Experimental results

compound & method & formation enthalpy [kJ/mol] \\
\hline
Zn(OH)2 (epsilon) & experiment & -639.06 \\
CuCl2 (298.15 K) & experiment & -205 \\
NaN3 (298 K) & experiment & 21.25 \\
AgTlSe (298 K) & experiment & -75.8 \\
CuO (298 K) & experiment & -155.85 \\
S (P21/c, β, monoclinic, 298 K) & experiment & 0.33 \\
ZrO2 & experiment & -1080.6 \\
WSi2 (298 K) & experiment & -79.6 \\
Ni(OH)2 (β, 298 K) & experiment & -541.8 \\
AlH3 (hexagonal, 298.15 K) & experiment & -12 \\
TaC (298 K) & experiment & -144.63 \\
NaOH (II) & experiment & -427.77 \\
BeSO4(H2O)4 (298 K) & experiment & -2411.2 \\
BaHAsO4(H2O) (orthorhombic, 298 K) & experiment & -1722 \\
CsNO3 (298 K) & experiment & -494 \\
MnCl2(H2O)4 (monoclinic) & experiment & -1687.4 \\
CaF2 (Fm-3m, fluorite, 298 K) & experiment & -1220 \\
SiC (cubic, 298 K) & experiment & -65.3 \\
Ga(OH)3 (cubic) & experiment & -965 \\
ZnF2 (298 K) & experiment & -764.9 \\
AlCl3(H2O)6 & experiment & -2685 \\
CaCO3 (R-3c, calcite, 298 K) & experiment & -1206 \\
Al2SiO5 (andalusite, 298 K) & experiment & -2590 \\
CaH2 (from hydrogen-saturated metal and H2 gas) & experiment & -182 \\